Measurements on GdFeO3 (orthoferrite) yield a Néel temperature of 661 K.

Measurements on FeOOH (akaganeite (β)) yield a Néel temperature of 295 K.

By experiment, one obtains for CrSe (P63/mmc, powder, NiAs type, approximate) a Néel temperature of 280 K.

By experiment, one obtains for PrBa2(Cu0.9Fe0.1)3O6.9 (powder, tetragonal, order of Cu(2) site) a Néel temperature of 325 K.